Reported measurements

- Be3Al2Si6O18 (P6/mcc, beryl, adiabatic, sample of density 2.698 g/cm3, Hill average from single-crystal elastic constants, 298 K): bulk modulus (measured) 181.09 GPa
- FeS2 (pyrite, adiabatic, from single-crystal constants, 298 K): bulk modulus (measured) 142.7 GPa
- Fe: bulk modulus (measured) 167.93 GPa
- AlMgB14: bulk modulus (measured) 190 GPa
- LiCl (298 K): bulk modulus (measured) 31.5 GPa
- BeO (polycrystal, polycrystal average from single-crystal data, 293 K): bulk modulus (measured) 224 GPa
- Se (isothermal, crystalline, 298 K): bulk modulus (measured) 7.9 GPa
- FeF2 (P42/mnm, rutile, isothermal, pressure derivative fixed at 4.65, 298 K): bulk modulus (measured) 100 GPa
- KF (carobbiite, isothermal): bulk modulus (measured) 29.3 GPa
- Ni3V2O8 (powder, orthorhombic kagome staircase, third-order Birch-Murnaghan fit, hydrostatic data to 7.6 GPa, 298 K): bulk modulus (measured) 139 GPa
- BeO (P63mc, room temperature or extrapolated to static limit): bulk modulus (measured) 224 GPa
- Pd80Si20 (amorphous, derived from measured elastic constants, 298 K): bulk modulus (measured) 182 GPa
- Si (from single-crystal elastic constants, 77.2 K): bulk modulus (measured) 99.2 GPa
- Xe (solid, 77 K): bulk modulus (measured) 2.73 GPa
- CsI (adiabatic, 298 K): bulk modulus (measured) 12.4 GPa
- U (polycrystal, extruded in γ phase, tested at room temperature, 298 K): bulk modulus (measured) 116 GPa
- MgSiO3 (Pnma, bridgmanite, Birch-Murnaghan fit, K0' = 4.09): bulk modulus (measured) 256.7 GPa
- CrVAlC: bulk modulus (measured) 219 GPa
- MnO (Fm-3m, manganosite, isothermal, K' fixed at 4, 298 K): bulk modulus (measured) 148 GPa
- CaS (Fm-3m, rocksalt): bulk modulus (measured) 64 GPa
- Al70Pd24Mn6 (icosahedral quasicrystal, 298 K): bulk modulus (measured) 123 GPa
- Hf (P63/mmc, hcp): bulk modulus (measured) 110 GPa
- Se (hexagonal): bulk modulus (measured) 9.27 GPa
- Kr (solid, isothermal, 70 K): bulk modulus (measured) 2.3 GPa